Experiment gives Cu (conductivity, at zero frequency, 298 K) a resistivity of 1.7 μΩ cm. Experiments find that Cd (heading says room temperature, text says near 0 C, in the basal plane) has a resistivity of 6.9 μΩ cm. Experiments find that Sn (β, tetragonal, 293 K) has a resistivity of 11 μΩ cm. Experiments find that As has a resistivity of 22 μΩ cm. Experiment gives Ni0.438Fe0.562 (45 wt% Ni permalloy, 298 K) a resistivity of 45 μΩ cm. Experiment gives Fe (99.9% pure, 293 K) a resistivity of 10 μΩ cm. Experiment gives In (at 0.90 of melting temperature) a resistivity of 14 μΩ cm. Experiment gives CoFeNiPt (Fm-3m, polycrystal, fcc, annealed at 800 C for 4 days) a resistivity of 21 μΩ cm. Experiments find that Au (fcc, 273 K) has a resistivity of 2 μΩ cm. Experiments find that Cu2GeTe3 (conductivity, metallic conduction) has a resistivity of 256 μΩ cm. Experiment gives V3Si (cubic) a resistivity of 97 μΩ cm. Experiment gives Sn (273 K) a resistivity of 11 μΩ cm. Experiment gives Hf (ideal, residual resistivity subtracted, 250 K) a resistivity of 25 μΩ cm. Experiment gives Na (Im-3m, bcc, 298 K) a resistivity of 4.8 μΩ cm. Experiments find that Cu0.990Zn0.010 (99 wt% Cu, 273 K) has a resistivity of 1.8 μΩ cm. Experiment gives Mo2C (hexagonal densely packed) a resistivity of 71 μΩ cm.